Experimental results

## C (P63/mmc, graphite, below 100 °C, in the basal plane)
Measured results
linear thermal expansion coefficient: -1.2 10⁻⁶/K

## ZrO2 (P21/c, monoclinic (baddeleyite), 293 to 1353 K)
Measured results
linear thermal expansion coefficient: 8 10⁻⁶/K

## Au (mean coefficient up to T, 1073 K)
Measured results
linear thermal expansion coefficient: 16.2 10⁻⁶/K

## Al2O3 (ceramic, 273 to 473 K)
Measured results
linear thermal expansion coefficient: 5 10⁻⁶/K

## Be (293 to 973 K)
Measured results
linear thermal expansion coefficient: 17 10⁻⁶/K

## ZrSiO4 (ceramic, 293 to 1273 K)
Measured results
linear thermal expansion coefficient: 4.1 10⁻⁶/K

## BaSmCo2O6 (double perovskite, oxygen-deficient (O6-delta), wide-range average, may include chemical expansion, 353 to 1173 K)
Measured results
linear thermal expansion coefficient: 17.1 10⁻⁶/K

## KBr (cubic, 75 K)
Measured results
linear thermal expansion coefficient: 25 10⁻⁶/K

## CeS1.4 (293 to 1273 K)
Measured results
linear thermal expansion coefficient: 13 10⁻⁶/K

## Si3N4 (ceramic, hot-pressed, MgO additive)
Measured results
linear thermal expansion coefficient: 3 10⁻⁶/K

## Nb (Im-3m, bcc, 99.92% pure, 291 to 1073 K)
Measured results
linear thermal expansion coefficient: 7.72 10⁻⁶/K

## La0.65Sr0.3MnO3 (oxygen content 3-delta)
Measured results
linear thermal expansion coefficient: 12 10⁻⁶/K

## Cu2GeSe3 (diamond type)
Measured results
linear thermal expansion coefficient: 8.4 10⁻⁶/K

## Gd2SiO5 (along [010])
Measured results
linear thermal expansion coefficient: 14 10⁻⁶/K

## SiC (β, whisker, 293 to 1273 K)
Measured results
linear thermal expansion coefficient: 4.5 10⁻⁶/K

## Fe (approximate, 293 to 373 K)
Measured results
linear thermal expansion coefficient: 11.7 10⁻⁶/K

## Pu (Fm-3m, polycrystal, fcc, 700 K)
Measured results
linear thermal expansion coefficient: -8.6 10⁻⁶/K

## Na2CaTh(Si8O20) (cubic, 298 K)
Measured results
linear thermal expansion coefficient: 3 10⁻⁶/K

## RbI (80 K)
Measured results
linear thermal expansion coefficient: 30.5 10⁻⁶/K

## SiO2 (amorphous, mean over range, 253 to 373 K)
Measured results
linear thermal expansion coefficient: 0.55 10⁻⁶/K

## LaAlO3
Measured results
linear thermal expansion coefficient: 7 10⁻⁶/K

## Ti (α, 293 to 373 K)
Measured results
linear thermal expansion coefficient: 8 10⁻⁶/K

## ZnSe (300 K)
Measured results
linear thermal expansion coefficient: 7.3 10⁻⁶/K

## Cr (373 K)
Measured results
linear thermal expansion coefficient: 8.4 10⁻⁶/K

## Mg2Al4Si5O18 (powder, cordierite, mean over range, relatively pure natural mineral prefired at 1100 C, 293 to 1073 K)
Measured results
linear thermal expansion coefficient: 2.3 10⁻⁶/K

## Al6Si2O13 (mullite, approximate value)
Measured results
linear thermal expansion coefficient: 4.5 10⁻⁶/K

## Sr0.5Zr2P3O12 (along c, 298 to 773 K)
Measured results
linear thermal expansion coefficient: -1.2 10⁻⁶/K

## Al2O3 (polycrystalline fibre, along fibre)
Measured results
linear thermal expansion coefficient: 8.3 10⁻⁶/K

## Al2O3 (ceramic, mean up to this temperature)
Measured results
linear thermal expansion coefficient: 8.5 10⁻⁶/K

## ZrO2 (ceramic, TZP ceramic)
Measured results
linear thermal expansion coefficient: 8.4 10⁻⁶/K

## SiO2 (amorphous, 99.9 wt% pure silica, 298 K)
Measured results
linear thermal expansion coefficient: 0.55 10⁻⁶/K

## Ge22As20Se58 (amorphous, glass)
Measured results
linear thermal expansion coefficient: 17 10⁻⁶/K